formula	Schottky barrier for electrons (experimental) [eV]
Si (n-type, highest reported value, with WSi2)	0.86